Rb2PuF7 (monoclinic) was studied experimentally, and its monoclinic angle β equals 90 °.
As measured, Fe2(AsO4)(SO4)(OH)(H2O)5 (sarmientite) is found to have a monoclinic angle β of 97.65 °.
As measured, KZnBP2O8 (monoclinic) is found to have a monoclinic angle β of 91.25 °.
As measured, CaSO4(H2O)0.5 (bassanite, monoclinic I-centred) is found to have a monoclinic angle β of 90 °.
As measured, Mn7(SiO4)3(OH)2 (leukophoenicite) is found to have a monoclinic angle β of 103.93 °.
As measured, AgTh2(PO4)3 (298 K) is found to have a monoclinic angle β of 101.1 °.
As measured, TlV5S8 is found to have a monoclinic angle β of 103.97 °.
Ca4B5Si3O15(OH)5 (bakerite) was studied experimentally, and its monoclinic angle β equals 90.4 °.
As measured, RbDyP2O7 (NaFeP2O7 (I) type) is found to have a monoclinic angle β of 105.3 °.
FeAl3 (monoclinic) was studied experimentally, and its monoclinic angle β equals 107.72 °.
Zr0.6Al0.4O1.8 (powder, monoclinic, metastable solid solution, calcined 1200 C) was studied experimentally, and its monoclinic angle β equals 98.9 °.
As measured, NiSO4(H2O)6 (β, monoclinic) is found to have a monoclinic angle β of 97.5 °.
TaS3 (monoclinic, high-pressure form, prepared at 2 GPa and 700 C) was studied experimentally, and its monoclinic angle β equals 110 °.
As measured, CdSiO3 is found to have a monoclinic angle β of 94.8 °.
CaTh(PO4)2 (brabantite, natural mineral) was studied experimentally, and its monoclinic angle β equals 103 °.
Ca5Si2O7(CO3)2 (tilleyite) was studied experimentally, and its monoclinic angle β equals 105.17 °.
Na2Mg3Al2Si8O22(OH)2 (glaucophane II, tremolite type) was studied experimentally, and its monoclinic angle β equals 103.67 °.
Na2Mg(SO4)2(H2O)5 (konyaite) was studied experimentally, and its monoclinic angle β equals 95.37 °.
As measured, CaAl2Si6O16(H2O)4 (yugawaralite) is found to have a monoclinic angle β of 111.5 °.
KB5H4O10 (298 K) was studied experimentally, and its monoclinic angle β equals 97.277 °.
As measured, FePSe (arsenopyrite type, 298 K) is found to have a monoclinic angle β of 112.3 °.
As measured, Rb0.27MnO2 (2x5 tunnel structure, A2/m setting) is found to have a monoclinic angle β of 92.4 °.
LiMoP2O7 (powder) was studied experimentally, and its monoclinic angle β equals 109.33 °.
As measured, NaN3 (α) is found to have a monoclinic angle β of 108.4 °.
As measured, Rb2ZnSn2S6 (monoclinic) is found to have a monoclinic angle β of 113.12 °.
As measured, Al(BH4)3(NH3) (monoclinic) is found to have a monoclinic angle β of 101.3 °.
CaFe(SiO3)2 (hedenbergite, approximate value) was studied experimentally, and its monoclinic angle β equals 104 °.
As measured, Bi2P4O13 is found to have a monoclinic angle β of 106.5 °.
As measured, K2(UO2)2(VO4)2(H2O)3 (carnotite) is found to have a monoclinic angle β of 103.67 °.
CaMgSi2O6 (diopside (clinopyroxene)) was studied experimentally, and its monoclinic angle β equals 105.63 °.
BaAl2Si2O8(H2O) (cymrite) was studied experimentally, and its monoclinic angle β equals 90 °.
MgSO4(H2O)4 (starkeyite) was studied experimentally, and its monoclinic angle β equals 90.8 °.